Laboratory data

By experiment, one obtains for GaSe an elastic constant C11 of 103 GPa.
By experiment, one obtains for V (298 K) an elastic constant C11 of 230 GPa.
Measurements on KH2AsO4 yield an elastic constant C11 of 64.8 GPa.
By experiment, one obtains for SiC (6H, mixed polytype specimen, predominantly 6H, 298 K) an elastic constant C11 of 500 GPa.